Laboratory data

Measurements on Mg2SiO4 (γ, ringwoodite, spinel, 298 K) yield a density of 3.6 g/cm³. By experiment, one obtains for ThSe (Fm-3m, NaCl type, X-ray density) a density of 10 g/cm³. By experiment, one obtains for La4O4Se3 (X-ray density) a density of 6.2 g/cm³. By experiment, one obtains for InSb (cubic, 300 K) a density of 5.8 g/cm³. By experiment, one obtains for Cs2CO3 (monoclinic, 298 K) a density of 4.2 g/cm³. Measurements on NaAlSi2O6(H2O) (analcime) yield a density of 2.3 g/cm³. By experiment, one obtains for KBr (solid at melting point, 1007 K) a density of 2.5 g/cm³. By experiment, one obtains for MgKSO4Cl(H2O)3 (kainite) a density of 2.1 g/cm³. By experiment, one obtains for FeAl2(PO4)2(OH)2(H2O)6 (vauxite, specific gravity) a density of 2.5 g/cm³. Measurements on ThO2 (face-centred cubic, calculated from lattice constant) yield a density of 10 g/cm³. Measurements on Co2CuS4 (carrollite) yield a density of 4.8 g/cm³. By experiment, one obtains for Pu(NO3)4(H2O)5 (orthorhombic) a density of 2.9 g/cm³. By experiment, one obtains for Ca2Al2.60Fe0.40Si3O12(OH) (P21/m, epidote) a density of 3.4 g/cm³. By experiment, one obtains for Er (hexagonal, 298 K) a density of 9.1 g/cm³. By experiment, one obtains for ICl (α, 273 K) a density of 3.9 g/cm³. Measurements on SiSn2S4 (monoclinic, X-ray density) yield a density of 3.9 g/cm³.